The bandgap is 3.68 eV for Zn₃Pb₃TeV₂O₁₄ and 0 eV for Pb₃Th.